CdS0.015Se0.985 (lower of two modes, polarization not determined) | lab-measured | zone-centre LO phonon 210.8 cm⁻¹
CdSe (P63mc, wurtzite, E1) | lab-measured | zone-centre LO phonon 212 cm⁻¹